Band gap
- CaIr₂: 0 eV
- calcium indium sulfide (CaIn₂S₄): 1.98 eV